Measured properties

| composition | second-harmonic coefficient [pm/V], experimental |
|---|---|
| LiNbO3 (at 1064 nm, d22) | 2.3 |